Laboratory data

By experiment, one obtains for CuFeS2 (chalcopyrite, relative to metallic iron at 300 K, for Fe, 300 K) an isomer shift of 0.247 mm/s. By experiment, one obtains for SnF4 (relative to β-Sn, for Sn, 77 K) an isomer shift of -3.1 mm/s. By experiment, one obtains for FeCO3 (relative to alpha-Fe, for Fe, 298 K) an isomer shift of 1.24 mm/s. Measurements on FeOOH (δ' (feroxyhite), centre shift vs Fe, octahedral Fe3+, for Fe, 298 K) yield an isomer shift of 0.4 mm/s. Measurements on CsCl (relative to BaAl4, converted from 133Ba/CaF2 reference via CsCl, for Cs, 4.2 K) yield an isomer shift of -0.269 mm/s. By experiment, one obtains for SnCl4 (relative to SnO2, for Sn, 77 K) an isomer shift of 0.8 mm/s. By experiment, one obtains for SnS2 (relative to alpha-Sn, for Sn) an isomer shift of -0.8 mm/s. Measurements on KFeF4 (crystalline, relative to metallic iron at 300 K, for Fe) yield an isomer shift of 0.45 mm/s. Measurements on Eu0.4Gd0.6FeO3 (against Eu2O3, for Eu, 298 K) yield an isomer shift of -0.27 mm/s. By experiment, one obtains for Y2Fe14B (16k2 site, vs 57Co in Pd source, for Fe, 298 K) an isomer shift of -0.29 mm/s. By experiment, one obtains for FeCrO3 (R-3c, polycrystal, corundum, relative to natural iron, doublet component, for Fe, 300 K) an isomer shift of 0.26 mm/s. Measurements on Fe2O3 (hematite, relative to 57Co in stainless steel source, for Fe) yield an isomer shift of 0.46 mm/s. Measurements on Fe(NH4)2(SO4)2(H2O)6 (against stainless steel source at room temperature, for Fe, 77 K) yield an isomer shift of 1.5 mm/s. Measurements on KAl0.95Fe0.05Si3O8 (orthoclase, against Fe metal; tetrahedral Fe3+, for Fe, 298 K) yield an isomer shift of 0.46 mm/s. Measurements on NaSbF6 (centre shift relative to SnO2 or CaSnO3 source, source and absorber both at 80 K, for Sb, 80 K) yield an isomer shift of 1.7 mm/s. By experiment, one obtains for NaIO3 (127I, relative to ZnTe, for I) an isomer shift of -0.44 mm/s. By experiment, one obtains for XeF2 (solid, relative to xenon clathrate, for Xe, 4.2 K) an isomer shift of 0.1 mm/s. Measurements on Y1.5Gd1.5Al0.4Cr0.4Fe4.2O12 (Ia-3d, powder, garnet, against α-Fe at room temperature; octahedral (a) site, for Fe, 298 K) yield an isomer shift of 0.38 mm/s. Measurements on Fe2O3 (R-3c, hematite, relative to α-Fe, natural sample, for Fe, 110 K) yield an isomer shift of 0.468 mm/s. Measurements on Fe2.5Cr0.5Al0.5Si0.5 (relative to alpha-Fe; Fe with 8 Fe nearest neighbours (B site), for Fe, 298 K) yield an isomer shift of 0.046 mm/s. By experiment, one obtains for FeCoF5(H2O)7 (relative to metallic Fe, for Fe, 293 K) an isomer shift of 0.44 mm/s. Measurements on Cu2MnSnS4 (relative to SnO2, for Sn, 78 K) yield an isomer shift of 1.48 mm/s. Measurements on Sn3(Fe(CN)6)4 (relative to iron metal, for Fe, 300 K) yield an isomer shift of -0.097 mm/s. Measurements on FeTiO3 (ilmenite, Fe3+, relative to Fe foil, for Fe) yield an isomer shift of 0.35 mm/s. By experiment, one obtains for K2OsCl5N (189Os 36.2 keV transition, relative to 189Ir metal source, for Os) an isomer shift of -0.47 mm/s. By experiment, one obtains for Ti0.869Fe0.131 (powder, β, against Co-57 in stainless steel source at 20 C, for Fe, 1173 K) an isomer shift of -0.48 mm/s. By experiment, one obtains for Sb2O5 (powder, relative to SnO2 source, for Sb, 78 K) an isomer shift of 1.06 mm/s. Measurements on BaH4TeO6 (against 125I/Cu, for Te, 80 K) yield an isomer shift of -0.87 mm/s. By experiment, one obtains for Na2TeO4 (against 125I/Cu, for Te, 78 K) an isomer shift of -0.99 mm/s. By experiment, one obtains for NaI (129I 27.8 keV, against CuI, for I) an isomer shift of -0.076 mm/s. Measurements on AuAl2 (relative to 197Au in Pt source, for Au) yield an isomer shift of 5.97 mm/s. By experiment, one obtains for K2PtBr4 (relative to platinum metal, for Pt, 4.2 K) an isomer shift of 0.85 mm/s.